Reported measurements

compound	thermal conductivity (experimental) [W/(m K)]
C (Fd-3m, diamond, isotopically pure)	3500
H2O (ice, 148 K)	3.93
NiO (ceramic, corrected to zero porosity, 673 K)	7.15
Sn (polycrystal, pure, cast, 173 K)	73.7
K (300 K)	102.4
Ag6.5Sb6.5Ge37Te50 (cubic, 750 K)	1.5
MgO (300 K)	58.6
Cu (291.2 K)	384.1
SiO2 (amorphous, film, evaporated, 2180 nm thick, 2040 kg/m3, 300 K)	0.72
TiNbAlC (211 MAX phase, 298 K)	16.6
AgCl (cubic)	1.17
Si3N4 (ceramic)	50
Mo0.817W0.183 (0.01 mass% C, 973 K)	100
Au	304
HgTe (F-43m, polycrystal, zincblende, lattice part, 293 K)	2.1
KAlSi3O8 (orthoclase, monoclinic, tensor component k33, 298 K)	4.6
SiO2 (quartz, along c, 379 K)	8.15
ThB4 (2003 K)	41
Sn17Zn7P22Br8 (Pm-3n, clathrate type-I, 140 K)	1.55
TlCo4Sb11Sn (Im-3, filled skutterudite, lattice part, 298 K)	1.9
Zr (200 K)	25
V (293 K)	30.98
CuO (ceramic, bulk density 6.76 g/cm3, 422 K)	13.5
ZrC (face-centred cubic, 2473 K)	46.9
Cu (polycrystal, hard drawn wire, 373 K)	380
Ni (99.98% pure, 811 K)	61.4
Ca5(PO4)3F (Yb-doped, along a)	1.9
Bi0.5Sb1.5Te3 (along c, 298 K)	0.9
CaMg(CO3)2 (dolomite, along c, 298 K)	4.3
H2O (hexagonal ice, 200 K)	2.8
Mg2SiO4 (forsterite, Cr4+-doped laser crystal)	8
PbTe (n-type, doped with 0.03 mol% PbI2, 673 K)	1.47